Values from experiment

compound & method & unit cell \\
\hline
P (black, orthorhombic) & experiment & a = 3.32 Å, b = 4.39 Å, c = 10.52 Å \\
MgSO4(H2O)6 (hexahydrite, 298 K) & experiment & a = 10.11 Å, b = 7.21 Å, c = 24.41 Å \\
NdRu2Ge2 (I4/mmm, CeAl2Ga2 type) & experiment & a = 4.25 Å, c = 9.98 Å \\
FeO (Fm-3m, rock-salt) & experiment & a = 4.33 Å \\
MgHPO4(H2O)7 (phosphorrösslerite) & experiment & a = 11.35 Å, b = 25.36 Å, c = 6.6 Å \\
CaMg(CO3)2 (dolomite) & experiment & a = 4.81 Å, c = 16.02 Å \\
Cs2Te4O9 (I-42d) & experiment & a = 10.78 Å, c = 20.6 Å \\
Ar (fcc, 4 K) & experiment & a = 5.31 Å \\
La0.20Y1.80O3 (powder, cubic yttria, as-prepared nanocrystalline powder, from (222) peak) & experiment & a = 10.64 Å \\
K0.9Ni3S4 (orthorhombic layered, made by anodic oxidation, vacuum dried) & experiment & a = 4.81 Å, b = 8.68 Å, c = 13.08 Å \\
La2CuO4 (orthorhombic, distorted K2NiF4 type, reported as Abma, a < b) & experiment & a = 5.37 Å \\
Fe4Nd1.11B4 & experiment & a = 7.12 Å, b = 7.12 Å, c = 35.07 Å \\
Ti8S9 (R-3m) & experiment & c = 26.49 Å \\
Nb0.679Zr0.234V0.087 (bcc β solid solution, 99% cold-worked) & experiment & a = 3.38 Å \\
PuI3 (PuBr3 type) & experiment & a = 4.3 Å \\
CdHo4S7 (Y5S7 type) & experiment & a = 12.75 Å \\